composition	unit cell (experimental)
GeSe (orthorhombic, Pbnm setting)	b = 10.82 Å, c = 3.85 Å
CrTe (P63/mmc, NiAs type (B8))	a = 3.98 Å, c = 6.21 Å
Th7S12 (hexagonal, at 63.1 at.% S)	a = 11.06 Å, c = 3.99 Å
Ba0.99Eu0.01Sc2Si3O10 (powder, BaGd2Si3O10 type, 295 K)	a = 5.27 Å, b = 11.93 Å, c = 6.59 Å
EuCl2 (Fm-3m, CaF2 type, metastable precipitates in NaCl crystal)	a = 6.97 Å
Cu3Ti (β, orthorhombic, larger cell of two listed, doubled axis)	a = 5.17 Å, b = 4.35 Å, c = 4.53 Å
Pb5(AsO4)3I (P63/m, powder, apatite, hexagonal (white))	a = 10.37 Å, c = 7.54 Å
(Al2O3)1.74(GeO2) (ceramic, germanium mullite)	a = 7.66 Å, b = 7.79 Å, c = 2.92 Å
PbTiO3 (tetragonal)	a = 3.9 Å, c = 4.14 Å
FeAs (MnP type (B31))	a = 6.03 Å, b = 5.43 Å, c = 3.37 Å
EuBa2Cu3O6.5 (minority-phase crystallite, oxygen deficiency about 0.5, 300 K)	a = 3.82 Å, b = 3.87 Å
Ba2In0.3Co1.7O5 (Pm-3m, powder, cubic perovskite)	a = 4.12 Å
Fe6Ge4Li (monoclinic)	a = 8.74 Å, b = 5.04 Å, c = 7.17 Å
CeHg2 (P-3m1, CeCd2 type)	a = 4.94 Å, c = 3.54 Å
CaTiSiO5 (sphene, 298 K)	a = 7.07 Å, b = 8.72 Å, c = 6.56 Å
Tl6Ge2Te6 (triclinic)	c = 10.39 Å
Ag2S (Im-3m, argentite, cubic high-temperature form, high-temperature form, stable above about 170 C)	a = 4.89 Å
ZrO2 (monoclinic, 303 K)	a = 5.14 Å, b = 5.21 Å, c = 5.31 Å
Y2O2Bi (I4/mmm, polycrystal, ThCr2Si2 type, nominal O content x = 1.1, reductive)	a = 3.87 Å, c = 13.24 Å
K2Hg(CN)4 (Fd-3m, H1_1 (spinel type))	a = 12.79 Å
K4.6(NH4)1.4Zn4Sn5S17 (tetragonal)	a = 13.83 Å, c = 9.81 Å
U (γ, bcc)	a = 3.52 Å
AlOI (AlOCl type)	a = 6.86 Å, b = 11.03 Å, c = 4.92 Å
W2C (P-31m, powder, ε-Fe2N type)	a = 5.19 Å, c = 4.72 Å
GdCa4O(BO3)3	c = 3.56 Å
CsCl (Fm-3m, NaCl type, 723 K)	a = 7.02 Å
Lu3Fe5O12 (Ia-3d, garnet, 298 K)	a = 12.27 Å
TlNO3 (room-temperature orthorhombic, Pbnm setting, 298 K)	a = 6.29 Å, b = 12.31 Å, c = 8 Å
Ta2C (hexagonal L'3 type)	a = 3.11 Å, c = 4.95 Å
MgB2O4(H2O)3 (P42, tetragonal)	a = 7.62 Å, c = 8.19 Å
Cu(HPO3H)2	a = 7.47 Å, b = 9.94 Å, c = 7.52 Å
EuIn2As2 (hexagonal, 90 K)	a = 4.21 Å, c = 17.89 Å